As measured, Si (silicon substrate of a TiN-coated wafer, 298 K) is found to have a nanoindentation hardness of 10.5 GPa.